Reported measurements

## Eu (Im-3m, polycrystal, bcc)
Lab-measured results
Néel temperature: 87 K

## Tb (hexagonal sites)
Lab-measured results
Néel temperature: 230 K

## YMn2O5 (Pbam, onset of incommensurate magnetic order)
Lab-measured results
Néel temperature: 45 K

## ErMo6Se8 (Chevrel phase)
Lab-measured results
Néel temperature: 1.07 K

## Cu0.5In0.5Cr2S4
Lab-measured results
Néel temperature: 26 K

## FeCO3 (siderite)
Lab-measured results
Néel temperature: 38 K

## SmRhPb (P-62m, ZrNiAl type, upper of two successive transitions)
Lab-measured results
Néel temperature: 11.5 K

## PrTiO3
Lab-measured results
Néel temperature: 96 K

## Ca0.83CuO2 (polycrystal, approximate value)
Lab-measured results
Néel temperature: 10 K

## NpAs (Fm-3m, NaCl type, upper limit of 4+,4- magnetic order)
Lab-measured results
Néel temperature: 175 K

## Ho (hexagonal, onset of spiral magnetic order)
Lab-measured results
Néel temperature: 133 K

## CePt2Sn2 (polycrystal, monoclinically distorted polycrystal; tetragonal single crystals do not order)
Lab-measured results
Néel temperature: 0.85 K

## CrAs (helical magnetic order, approximate value)
Lab-measured results
Néel temperature: 270 K

## FeF3
Lab-measured results
Néel temperature: 363.12 K

## La0.33333Sr0.66667FeO3 (perovskite, first-order, simultaneous with charge order)
Lab-measured results
Néel temperature: 207 K

## CePdAl (zero field)
Lab-measured results
Néel temperature: 2.7 K